Values from experiment

As measured, (NH4)2VF5(H2O) (J1_1 type) is found to have a unit cell of a = 8.44 Å. As measured, Ca2Pb3(PO4)3F (P63/m, fluorphosphohedyphane, apatite structure) is found to have a unit cell of a = 9.64 Å, c = 7.01 Å. As measured, BiFe0.98Mn0.02O3 (R3c, film, on 40 nm Sr2Bi4Ti5O18 buffer, mixed with Pnma phase) is found to have a unit cell of a = 5.58 Å, c = 13.82 Å. As measured, CaSO4 (anhydrite, Ccmm setting) is found to have a unit cell of a = 6.22 Å, b = 6.96 Å, c = 6.97 Å. SiSe2 was studied experimentally, and its unit cell equals a = 6.03 Å, c = 9.76 Å. H1.5La2Ti2.5Nb0.5O10 (I4/mmm, powder, Sr4Ti3O10 type) was studied experimentally, and its unit cell equals a = 3.83 Å, c = 27.51 Å. Ru(SO3H)2(NH3)4 was studied experimentally, and its unit cell equals a = 6.2 Å, b = 7.02 Å, c = 11.76 Å. As measured, Pm2O3 (B-form (monoclinic)) is found to have a unit cell of a = 14.22 Å, b = 3.65 Å, c = 8.91 Å. As measured, Fe16N2 (I4/mmm, α'') is found to have a unit cell of a = 5.72 Å, c = 6.31 Å. LuBO3 (R-3c, calcite) was studied experimentally, and its unit cell equals a = 4.92 Å, c = 16.21 Å. As measured, LiCdP (filled zincblende) is found to have a unit cell of a = 6.09 Å. As measured, OsS2 (Pa-3, erlichmanite (pyrite type), synthetic) is found to have a unit cell of a = 5.62 Å. Ba(Nd0.67W0.33)O3 ((NH4)3FeF6 type) was studied experimentally, and its unit cell equals a = 8.51 Å. As measured, Ca3Fe2Si3O12 (Ia-3d, garnet, 298 K) is found to have a unit cell of a = 12.05 Å. As measured, NbSe2 (P63/mmc, 4H, phase reported at Nb excess x 0.05-0.17) is found to have a unit cell of a = 3.44 Å, c = 25.24 Å. Cu3AsSe3 (mgriite) was studied experimentally, and its unit cell equals a = 5.53 Å. B4C (R-3m, rhombohedral boron carbide, hexagonal axes) was studied experimentally, and its unit cell equals a = 5.6 Å, c = 12.12 Å. Al(UO2)3(PO4)2O(OH)(H2O)7 (upalite) was studied experimentally, and its unit cell equals a = 13.7 Å, b = 16.82 Å, c = 9.33 Å. As measured, GaN (hexagonal, 300 K) is found to have a unit cell of a = 3.18 Å, c = 5.17 Å. As measured, NiSO4(H2O)6 (P41212, powder, α, tetragonal) is found to have a unit cell of a = 6.79 Å, c = 18.29 Å. La3Cu2VO9 (hexagonal) was studied experimentally, and its unit cell equals a = 14.44 Å, c = 10.69 Å. Yb2Si2O7 (monoclinic, C2/m) was studied experimentally, and its unit cell equals a = 6.8 Å, b = 8.88 Å, c = 4.7 Å. As measured, Fe3C (cementite, D0_11) is found to have a unit cell of a = 4.52 Å, b = 5.09 Å, c = 6.74 Å. As measured, Na3Mn5Si8O24 (ungarettiite) is found to have a unit cell of a = 9.89 Å, b = 18.04 Å, c = 5.29 Å. YOF (cubic) was studied experimentally, and its unit cell equals a = 5.36 Å. PdF2 (P42/mnm, rutile) was studied experimentally, and its unit cell equals a = 4.93 Å, c = 3.37 Å. La2NiO4 (I4/mmm, K2NiF4 type) was studied experimentally, and its unit cell equals a = 3.86 Å, c = 12.67 Å. As measured, Tl2Ba2CaCu2O8 (tetragonal) is found to have a unit cell of a = 3.85 Å, c = 29.3 Å. As measured, Al0.2Si1.8N1.8O1.2 (O-SiAlON, orthorhombic) is found to have a unit cell of b = 8.9 Å. As measured, SrCO3 is found to have a unit cell of a = 5.13 Å, b = 8.42 Å. As measured, CsVF4 (TlAlF4-related) is found to have a unit cell of a = 7.8 Å, c = 6.57 Å. Mo3N (tetragonal) was studied experimentally, and its unit cell equals a = 4.19 Å, c = 4.02 Å.